Values from experiment

FeO(OH) (Pnma, at 600 nm, goethite, minimum) by measurement -> reflectance 12 %
Au (at 2000 nm, polished surface) by measurement -> reflectance 97 %
AgCuS (Cmcm, at 400 nm, stromeyerite, R2, polished section) by measurement -> reflectance 40 %
Ni9BiTeS8 (P4/mmm, at 589 nm, tellurohauchecornite, R2, higher value of anisotropic polished section) by measurement -> reflectance 49.4 %
MnO(OH) (P21/c, at 470 nm, manganite, γ, minimum over polarisation) by measurement -> reflectance 17.9 %
IrAs2 (P21/c, at 589 nm, iridarsenite, R2, natural grain with minor Ru) by measurement -> reflectance 46.6 %
Au (at 620 nm) by measurement -> reflectance 88.9 %
MoS2 (at 546 nm, molybdenite, in the basal plane) by measurement -> reflectance 40.4 %
PtSb0.73Bi0.27 (at 400 nm, stumpflite, R2, polished section) by measurement -> reflectance 46.6 %
SiO2 (quartz, white-light average, not a single wavelength) by measurement -> reflectance 5 %
TiO2 (at 2000 nm) by measurement -> reflectance 17 %
Nb (at 486.2 nm) by measurement -> reflectance 51.2 %
HgS (at 420 nm, cinnabar, maximum) by measurement -> reflectance 36 %
Rh (polycrystal, at 365 nm, fcc, polished) by measurement -> reflectance 75.4 %
Al (at 400 nm, polished surface, 293 K) by measurement -> reflectance 91.5 %
Fe3S4 (Fd-3m, at 580 nm, greigite) by measurement -> reflectance 35.3 %
Ir (at 476.8 nm) by measurement -> reflectance 67.3 %
Mo (at 600 nm, polished, 294 K) by measurement -> reflectance 56 %
Ge (at 10600 nm, 298 K) by measurement -> reflectance 36 %
ZnS (F-43m, at 22000 nm, zincblende) by measurement -> reflectance 7.2 %
Ni (at 385 nm, electrolytic, polished) by measurement -> reflectance 49.6 %
K3Fe10S14 (I4/mmm, at 400 nm, bartonite, R1 polarisation, natural mineral) by measurement -> reflectance 21.7 %
H2O (at 1000 nm, ice, incidence about 15 degrees) by measurement -> reflectance 1.72 %
AgBi3S5 (C2/m, at 400 nm, pavonite, R2, higher of two polarised values) by measurement -> reflectance 50.7 %